Measured properties

When UNiAl (P-62m, Fe2P type, along a) is measured, the unit cell is a = 6.733 Å.
Researchers measured Ag3Sb (dyscrasite) and found that its unit cell is a = 3.008 Å, b = 4.828 Å, c = 5.214 Å.
When Ca2.50Na0.84K0.06Al6.11Si11.94O36(H2O)16.98 (levyne) is measured, the unit cell is a = 13.376 Å, c = 22.728 Å.
Researchers measured Cu0.5Fe1.25Sn1.25S4 and found that its unit cell is a = 10.35 Å.
Researchers measured Ca10(SiO4)(PO4)4(SO4)(OH)2 (hexagonal) and found that its unit cell is a = 9.44 Å, c = 6.96 Å.
Researchers measured NH3OHBr (monoclinic) and found that its unit cell is a = 7.29 Å, b = 6.13 Å, c = 8.04 Å.
Researchers measured KLaF4 (Fm-3m, α, cubic) and found that its unit cell is a = 5.932 Å.
Researchers measured Fe3C (cementite) and found that its unit cell is a = 5.089 Å, b = 6.743 Å, c = 4.524 Å.
Researchers measured U2N3 (cubic) and found that its unit cell is a = 10.688 Å.
When Ni50Mn37Sb13 (martensite) is measured, the unit cell is a = 4.305 Å, b = 2.885 Å, c = 8.407 Å.
When Ca3Si6O15(H2O)6 (okenite, triclinic, angles 87.5, 100.1, 110.9 deg) is measured, the unit cell is a = 9.69 Å, b = 7.28 Å, c = 22 Å.
When Mg14Nd2Y (Fm-3m, β fcc, precipitate in Mg alloy) is measured, the unit cell is a = 22 Å.